Experimental results

- CdSe (direct, 0 K): band gap (experimental) 1.84 eV
- SrO (Fm-3m, rock-salt): band gap (experimental) 5.9 eV
- InAs (F-43m, zincblende, direct, 4 K): band gap (experimental) 0.42 eV
- Si (Fd-3m, diamond, conduction-band minimum at X): band gap (experimental) 1.12 eV
- CdS (P63mc, α, wurtzite): band gap (experimental) 2.58 eV
- InAs (polycrystal, direct, n = 5e16 to 2.5e18 cm-3, photoconductivity, 300 K): band gap (experimental) 0.34 eV
- Bi2MoO6 (aurivillius): band gap (experimental) 2.7 eV
- CuInSnS4 (film, spray pyrolysis): band gap (experimental) 1.1 eV